| composition | unit cell, experimental |
|---|---|
| Ni6Fe2(OH)16(SO4)(H2O)4 (honessite) | a = 3.083 Å, c = 26.71 Å |
| Y3Ba8Cu5O18 (tetragonal) | a = 5.78 Å, c = 8.01 Å |